Reported measurements

- Ni0.514Co0.486 (for Ni, 974 to 1092 K): diffusion prefactor D0 (experimental) 0.36 cm²/s
- Co (chemical diffusion, 0-5 at% W, for W, 1373 to 1573 K): diffusion prefactor D0 (experimental) 0.008 cm²/s